Reported measurements

## CoF2 (P42/mnm, rutile, Hill average from single-crystal elastic constants, 298 K)
Measured results
shear modulus: 37.71 GPa

## Er (hexagonal)
Measured results
shear modulus: 28.3 GPa

## Ru (P63/mmc, hcp, annealed, 298 K)
Measured results
shear modulus: 173 GPa

## (NH4)2SO4
Measured results
shear modulus: 8.9 GPa

## Al2O3 (ceramic, 99.9 wt% pure, 298 K)
Measured results
shear modulus: 158 GPa

## Ag
Measured results
shear modulus: 29.6 GPa

## Fe0.668Ni0.332 (paramagnetic-state modulus)
Measured results
shear modulus: 76 GPa

## Be2B (ceramic)
Measured results
shear modulus: 123 GPa

## Re (P63/mmc, hcp, 298 K)
Measured results
shear modulus: 179 GPa

## SiC (ceramic, sintered plate, average of nine points)
Measured results
shear modulus: 170 GPa

## Zn (298 K)
Measured results
shear modulus: 37 GPa

## Al2O3 (R-3c, ceramic, α, 99.9% pure, 3.96 g/cm3, grain size 1-6 um)
Measured results
shear modulus: 158 GPa

## Al (fcc)
Measured results
shear modulus: 26.1 GPa

## YS (Fm-3m, NaCl type, along [111])
Measured results
shear modulus: 55.41 GPa

## Cu (80 K)
Measured results
shear modulus: 51.4 GPa

## MgSiO3 (Ca-poor pyroxene)
Measured results
shear modulus: 76 GPa

## Al (polycrystal, commercial-purity foil, above 99%)
Measured results
shear modulus: 26.5 GPa

## PbS (galena, isotropic mean value for mineral)
Measured results
shear modulus: 32.6 GPa

## MnO (Fm-3m, rock salt, Hill average of single-crystal constants, 280 K)
Measured results
shear modulus: 69 GPa

## Ti (α, 300 K)
Measured results
shear modulus: 43.6 GPa

## Cr (293 K)
Measured results
shear modulus: 115.5 GPa

## NaAlSi2O6 (clinopyroxene)
Measured results
shear modulus: 84 GPa

## Ni67Al25Co8
Measured results
shear modulus: 49 GPa

## Cu0.7Zn0.3 (70Cu-30Zn brass, 293 K)
Measured results
shear modulus: 37.3 GPa